{"formula": "Al2O3 (at 3000 nm)", "source": "lab-measured", "refractive index": 1.7077}
{"formula": "HfSi2 (film, at 193.7 nm, polycrystalline film)", "source": "lab-measured", "refractive index": 1.02}
{"formula": "SiO2 (amorphous, at 213.9 nm, fused silica, 300 K)", "source": "lab-measured", "refractive index": 1.5343}
{"formula": "TiO2 (P42/mnm, at 550 nm, rutile, mean index)", "source": "lab-measured", "refractive index": 2.8}
{"formula": "NH4MgPO4(H2O)6 (Pmn21, at 589 nm, struvite, least principal value)", "source": "lab-measured", "refractive index": 1.495}
{"formula": "GaN (P63mc, wurtzite, infrared)", "source": "lab-measured", "refractive index": 2.295}
{"formula": "Ba2NaNb5O15 (least principal value)", "source": "lab-measured", "refractive index": 2.218}
{"formula": "Ba(PO3)2 (amorphous, at 589.3 nm, melt-quenched metaphosphate glass, nominal composition)", "source": "lab-measured", "refractive index": 1.585}